Measured properties

Measurements on B4C (ceramic, 0.3 kg load, grain size 10-15 um) yield a Vickers hardness of 31.4 GPa.
Measurements on Cr7C3 (load 0.03 kgf) yield a Vickers hardness of 19.1 GPa.
By experiment, one obtains for BN (polycrystal, cubic, nanotwinned bulk, asymptotic high-load value) a Vickers hardness of 108 GPa.
Measurements on Si3N4 (ceramic, 1 kg load, sintered with magnesia, alumina and iron oxide additives, 298 K) yield a Vickers hardness of 16.4 GPa.
Measurements on Co (hcp, Meyer hardness, 1.08 HV, load about 2 N) yield a Vickers hardness of 1.836 GPa.
Measurements on MoSi2 (ceramic, 99.6% dense, spark plasma sintered, 298 K) yield a Vickers hardness of 12.1 GPa.
By experiment, one obtains for Sm (R-3m, α, as cast, 298 K) a Vickers hardness of 0.41 GPa.
By experiment, one obtains for TiO2 (film, mixed rutile and anatase, film on Si, substrate-corrected, annealed 500 C with three-step ramp) a Vickers hardness of 19.82 GPa.